Experimental results

## Ni (fcc, heat of sublimation)
Experimental results
cohesive energy: 429.7 kJ/mol